Measured properties

In the laboratory, SF6 (from plastic crystal phase) shows a melting point of 222 K.
According to lab measurements, HfN has a melting point of 3590 K.
In the laboratory, Kr (solid, triple point) shows a melting point of 116 K.
In the laboratory, Ne (cubic closest-packed) shows a melting point of 24 K.